Reported measurements

When SiC (P63mc, 6H, photodiode spectral cut-off, 298 K) is measured, the band gap is 3.0 eV.
When AgGaGe5S12 (orthorhombic, before annealing) is measured, the band gap is 2.9 eV.
Researchers measured AlAs (zincblende, indirect, 0 K) and found that its band gap is 2.2 eV.
Researchers measured SrHgGeSe4 (orthorhombic) and found that its band gap is 2.4 eV.
When PbSe (probably low temperature, magneto-optical) is measured, the band gap is 0.2 eV.
When CdTe is measured, the band gap is 1.5 eV.
When GaInP2 (p-type layer in tandem cell) is measured, the band gap is 1.8 eV.
When GaP (F-43m, zincblende, 300 K) is measured, the band gap is 2.3 eV.
When PbS (direct, 77 K) is measured, the band gap is 0.3 eV.
When ZnO (film, n+ doped transparent layer) is measured, the band gap is 3.2 eV.
When PbS (Fm-3m, galena, B1 (rock-salt), direct, low temperature) is measured, the band gap is 0.3 eV.
When C (diamond) is measured, the band gap is 5.5 eV.
Researchers measured GaAs (F-43m, zincblende, direct, 300 K) and found that its band gap is 1.4 eV.
When Cu3V2O8 (indirect) is measured, the band gap is 2.0 eV.
When SiC (P63mc, 6H, indirect, exciton energy gap, optical absorption, 600 K) is measured, the band gap is 2.8 eV.
When Ga0.5In0.5P (film, random alloy, pseudomorphic on GaAs, approximate) is measured, the band gap is 2.0 eV.
When Sr3Te(Zn2Ge)Ge2O14 (trigonal) is measured, the band gap is 4.0 eV.
Researchers measured GaSb (F-43m, zincblende, direct, 300 K) and found that its band gap is 0.7 eV.
When CoAs3 (Im-3, skutterudite, approximate) is measured, the band gap is 0.2 eV.
Researchers measured In1.9As0.1Se3 (hexagonal) and found that its band gap is 1.4 eV.
When Cu2O (cubic, 298 K) is measured, the band gap is 2.2 eV.
When PtSb2 (indirect, approximate, optical absorption) is measured, the band gap is 0.1 eV.
When In2O3 (indirect, 298 K) is measured, the band gap is 2.6 eV.
Researchers measured SrTa2O6 (orthorhombic) and found that its band gap is 4.4 eV.
Researchers measured VO2 (monoclinic M, approximate, insulating low-temperature phase) and found that its band gap is 0.7 eV.
Researchers measured TlBr (indirect, 4.2 K) and found that its band gap is 2.7 eV.
Researchers measured CuBr (zincblende, direct, T up to about 10 K, 10 K) and found that its band gap is 3.1 eV.
When GaP (low-temperature reference gap for bound-exciton energies) is measured, the band gap is 2.4 eV.
Researchers measured ZnS (P63mc, wurtzite, 300 K) and found that its band gap is 3.9 eV.
Researchers measured Xe (solid, 55 K) and found that its band gap is 9.3 eV.
Researchers measured Si (Fd-3m, diamond, indirect, 0 K) and found that its band gap is 1.2 eV.
When CuGaS2 (approximate) is measured, the band gap is 2.4 eV.